Reported measurements

formula, source, heat capacity [J/(mol K)]
"Sb (mean over 0 to 100 C, 273 to 373 K)", experimental, 25.7